Experimental results

- NaBrO3 (intrinsic, for Na, 453 to 513 K): activation energy of ionic conduction (measured) 1.6 eV
- NaNO2 (ferroelectric phase, Y-cut, approximate value, along b): activation energy of ionic conduction (measured) 1 eV
- La0.7Tb0.3NbO4 (C2/c, ceramic, monoclinic fergusonite, total conductivity (grain plus grain boundary), wet air, below 500 C, from ln(sigma T), for H): activation energy of ionic conduction (measured) 1.1 eV
- La10Si5.6Fe0.4O26.8 (P63/m, apatite, for O, 873 to 1073 K): activation energy of ionic conduction (measured) 0.74 eV
- Na3Zr2Si2PO12 (ceramic, monoclinic NASICON, approximate value, for Na, 293 to 373 K): activation energy of ionic conduction (measured) 0.35 eV
- Li10.3Al0.3Sn0.7P2S12 (for Li): activation energy of ionic conduction (measured) 0.29 eV
- NaI (intrinsic, high-temperature range, 623 to 873 K): activation energy of ionic conduction (measured) 1.2 eV
- La0.95Tb0.05NbO4 (C2/c, ceramic, monoclinic fergusonite, total conductivity (grain plus grain boundary), wet air, below 500 C, from ln(sigma T), for H): activation energy of ionic conduction (measured) 1 eV
- PbBr2 (503 to 603 K): activation energy of ionic conduction (measured) 0.71 eV
- La10Si6O27 (apatite, for O): activation energy of ionic conduction (measured) 0.62 eV
- Ag2S (high-temperature phase, above 170 C, for Ag): activation energy of ionic conduction (measured) 0.05 eV
- Na3.32Mg1.32Al20.68O34 (β''-alumina, typical Mg-stabilised composition, for Na): activation energy of ionic conduction (measured) 0.33 eV